PrRu4As12
Band gap: 0 eV

CeORuP
Band gap: 0 eV

LaRu2P2
Band gap: 0 eV

RuSb
Band gap: 0 eV